Measured properties

- SiO2 (amorphous, at 589 nm, silica glass): refractive index (lab-measured) 1.46
- TiO2 (I41/amd, anatase, mean index, visible light): refractive index (lab-measured) 2.52